The band gap is 0 eV for PrOs4Sb12, 0 eV for NdOs4Sb12, 0.2 eV for Sb2Os and 0 eV for OsZr.